{"formula": "ZnS (hexagonal)", "source": "experimental", "elastic constant C13 [GPa]": 45.5}
{"formula": "La3Ga5SiO14 (P321, langasite)", "source": "experimental", "elastic constant C13 [GPa]": 95.89}
{"formula": "In (293 K)", "source": "experimental", "elastic constant C13 [GPa]": 40.5}
{"formula": "SiO2 (β, hexagonal, adiabatic, high-temperature phase)", "source": "experimental", "elastic constant C13 [GPa]": 33}
{"formula": "CaMoO4 (tetragonal, 298 K)", "source": "experimental", "elastic constant C13 [GPa]": 49.6}
{"formula": "Co2SiO4 (300 K)", "source": "experimental", "elastic constant C13 [GPa]": 105}
{"formula": "Hf (P63/mmc, α, hcp, adiabatic, 298 K)", "source": "experimental", "elastic constant C13 [GPa]": 66.1}
{"formula": "ZnO (bulk)", "source": "experimental", "elastic constant C13 [GPa]": 104.6}